Measured properties

According to lab measurements, Hg0.79Cd0.21Te (80 K) has a band gap of 0.1 eV. According to lab measurements, Zn2In2S5 (R3m, IIIa, direct, E perpendicular to c, reflection, in the basal plane, 300 K) has a band gap of 2.6 eV. According to lab measurements, Na3Sb (α, hexagonal) has a band gap of 1.1 eV. According to lab measurements, Ge40Te5.3I8 (clathrate-I derivative, thermal gap from intrinsic conductivity, temperature-dependent conductivity) has a band gap of 0.8 eV. According to lab measurements, S (S8) has a band gap of 2.6 eV. In the laboratory, GaSb (optical, 77 K) shows a band gap of 0.8 eV. According to lab measurements, LiGaGe2S6 (orthorhombic) has a band gap of 3.5 eV. In the laboratory, FeAs2 (thermal gap, resistivity vs temperature, 300 to 550 K) shows a band gap of 0.2 eV. According to lab measurements, GaAs0.75Sb0.25 (film, photoemission, 300 K) has a band gap of 1.1 eV. In the laboratory, Eu2GeSe5 shows a band gap of 2.0 eV. In the laboratory, Si (diamond, 298 K) shows a band gap of 1.1 eV. According to lab measurements, InSb (F-43m, zinc blende) has a band gap of 0.2 eV. In the laboratory, InN (approximate value) shows a band gap of 0.6 eV. According to lab measurements, Cu2CdGeSe4 (I-42m, stannite, indirect, 300 K) has a band gap of 1.3 eV. In the laboratory, ZrS2 (film, indirect, ALD-grown film) shows a band gap of 1.8 eV. According to lab measurements, BaTiO3 has a band gap of 3.4 eV. In the laboratory, Hg0.6Cd0.4Te (77 K) shows a band gap of 0.4 eV. According to lab measurements, ZnTe (direct (Γ), extrapolated to 0 K, 0 K) has a band gap of 2.4 eV. In the laboratory, GaP (low-temperature value used in luminescence analysis) shows a band gap of 2.4 eV. According to lab measurements, BaO (123 to 303 K) has a band gap of 3.8 eV. In the laboratory, Cd0.9Zn0.1Te (298 K) shows a band gap of 1.5 eV. According to lab measurements, Bi2MoO6 (with oxygen vacancies, solvothermal, gap narrowed by defects) has a band gap of 2.2 eV. According to lab measurements, MoO3 (α, approximate, reported values vary from 2.7 to 3.2 eV) has a band gap of 3.0 eV. According to lab measurements, Cu2ZnSiSe4 (Pmn21, wurtz-stannite, indirect, E perpendicular to c, extrapolated to 0 K, 0 K) has a band gap of 2.1 eV. According to lab measurements, AlSb (300 K) has a band gap of 1.5 eV. According to lab measurements, SiO2 has a band gap of 8.6 eV. In the laboratory, ZnSb shows a band gap of 0.5 eV. In the laboratory, Bi2Te3 (approximate) shows a band gap of 0.1 eV. According to lab measurements, InAs (direct, Varshni fit extrapolated to 0 K, 0 K) has a band gap of 0.4 eV. In the laboratory, Al0.265Ga0.235In0.5P (direct) shows a band gap of 2.3 eV. According to lab measurements, BN (film, hexagonal, 2-5 layers thick) has a band gap of 5.9 eV. In the laboratory, RbGaGeS4 (orthorhombic) shows a band gap of 3.3 eV.